Measured properties

In the laboratory, Be3Al2Si6O18 (P6/mcc, beryl, 298 K) shows a density of 2.698 g/cm³.